Values from experiment

formula, source, density [g/cm³]
"CuScSi (P-62m, powder, Fe2P type, X-ray density)", measured, 4.85
(NH4)7Ce2(OH)Mo14O48(H2O)18 (triclinic), measured, 2.99
"Tl2O3 (Ia-3, cubic)", measured, 10.19
"Sb2S3 (stibnite, specific gravity of natural mineral)", measured, 4.6
"ReF4 (tetragonal, 298 K)", measured, 7.49
Ag0.855Cd0.145 (nominal 85Ag-15Cd by weight), measured, 10.17
"TlPd3O4 (Fm-3m, cubic, calculated from lattice constant)", measured, 8.83
Nb3Pt, measured, 11.5